Measured properties

composition, source, linear thermal expansion coefficient [10⁻⁶/K]
"Cr0.944Fe0.051Mn0.005 (Cr-Fe5.5Mn0.5 taken as wt%, 298 K)", lab-measured, 1
ZrW2O8, lab-measured, -9.1
LiF (593 K), lab-measured, 47.5
Al (473 K), lab-measured, 24.3
"Sc (P63/mmc, α, hexagonal close-packed, in the basal plane, 300 K)", lab-measured, 7.61
In (tetragonal), lab-measured, 33
"Pt (fcc, 298 K)", lab-measured, 9.5
"Be3Al2Si6O18 (beryl, in the basal plane)", lab-measured, 1.4
"Sn (white, 400 K)", lab-measured, 25
"Dy (P63/mmc, powder, hcp, average over axes, from lattice constants, 48 to 190 K)", lab-measured, 0.5
"TiO2 (P42/mnm, rutile, along c, 298 to 673 K)", lab-measured, 10.1
"NbB2 (along c, 1100 to 1800 K)", lab-measured, 9.42
"Al2O3 (film, gamma, flame-sprayed coating, 98.6% pure, 8% porosity, 294 to 1505 K)", lab-measured, 7.38
"MoSi2 (I4/mmm, tetragonal C11)", lab-measured, 8.4
"ZrO2 (tetragonal, yttria-stabilised, along c)", lab-measured, 11.4
"Nb2AlC (polycrystal, 211 MAX phase)", lab-measured, 8.1
"As2S3 (amorphous, 293 K)", lab-measured, 22.5
"SiC (ceramic, hot-pressed, porosity below 1%)", lab-measured, 4.8
"AgI (hexagonal, along c)", lab-measured, -4
LaCrO3 (298 to 513 K), lab-measured, 6.7
"HfScMo2VO12 (Pbcn, orthorhombic, average over axes)", lab-measured, -2.11
CsF, lab-measured, 31.7
KBr (cubic), lab-measured, 41
"Be17Ta2 (provisional recommended values, ±10%, 293 K)", lab-measured, 10.1
"Al2SiO5 (andalusite, along a, 298 to 1273 K)", lab-measured, 13.1
"Rh (Fm-3m, fcc)", lab-measured, 9
"V2AsC (211 MAX phase, along c)", lab-measured, 14
"ZnO (zincite, along c, 298 K)", lab-measured, 2.79
ZrB2 (1300 to 2300 K), lab-measured, 6.5
"SiO2 (quartz, in the basal plane)", lab-measured, 13.4
Al2O3 (sapphire), lab-measured, 7.9
"ScVO4 (I41/amd, zircon, along a, 293 to 1473 K)", lab-measured, 4.05